compound	refractive index (lab-measured)
BaTiO3 (at 450 nm, along c)	2.492
CaSi4Al2O12(H2O)6 (at 589 nm, chabazite, least principal value)	1.48